Laboratory data

Q: What Néel temperature has been measured for Nd2Ru2O7 (Fd-3m, pyrochlore, glassy character)?
A: 145 K.

Task: give the experimental result for MnAu (distorted CsCl type).
Answer: Néel temperature 515 K

Task: give the experimental result for Na2Rb0.3Cs0.7C60 (polymer, approximate).
Answer: Néel temperature 15 K

Task: give the experimental result for Sm (R-3m, Sm-type (nine-layer), ordering of hexagonal sites).
Answer: Néel temperature 106 K

Task: give the experimental result for NdVO3 (distorted perovskite, V sublattice, onset of weak ferromagnetism).
Answer: Néel temperature 139 K

Task: give the experimental result for UNiAlH2 (hydride, approximate H content).
Answer: Néel temperature 95 K

Q: What Néel temperature has been measured for FeOCl (Pmmn)?
A: 92 K.

Q: What Néel temperature has been measured for UPt3 (extremely small ordered moment)?
A: 5 K.

Q: What Néel temperature has been measured for DyBa2Cu3O6.9 (Dy moment ordering, superconducting, oxygen content approximate)?
A: 0.9 K.

Q: What Néel temperature has been measured for Mn2PO4F?
A: 15 K.

Task: give the experimental result for Zn1.4Ti0.4Fe1.2O4.
Answer: Néel temperature 4 K

Q: What Néel temperature has been measured for YbAl0.93Fe0.07B4 (α)?
A: 6.7 K.

Task: give the experimental result for Fe3Si2O5(OH)4 (greenalite, 1:1 layer silicate).
Answer: Néel temperature 17 K

Q: What Néel temperature has been measured for Pb3Fe2WO9 (Pm-3m, cubic perovskite)?
A: 340 K.

Task: give the experimental result for Nd (c.p.h., labelled special; upper of two ordering temperatures).
Answer: Néel temperature 19 K

Task: give the experimental result for PrBa2Cu3O6 (Pr ordering).
Answer: Néel temperature 14 K

Task: give the experimental result for Co3B2O6.
Answer: Néel temperature 37 K

Q: What Néel temperature has been measured for Rb2CuCl3Br?
A: 15 K.

Q: What Néel temperature has been measured for Fe1.11Te?
A: 68 K.

Q: What Néel temperature has been measured for Dy2Fe3Si5 (P4/mnc, Sc2Fe3Si5 type)?
A: 4.3 K.

Q: What Néel temperature has been measured for V2O3 (monoclinic, approximate, first-order, coincides with insulator-metal and structural transition)?
A: 150 K.

Q: What Néel temperature has been measured for La2CuO4 (Cmce, orthorhombic, approximate; strongly dependent on oxygen content)?
A: 200 K.

Task: give the experimental result for Sr2FeSbO6 (perovskite).
Answer: Néel temperature 36 K

Q: What Néel temperature has been measured for TbCo2B2 (first-order transition)?
A: 16 K.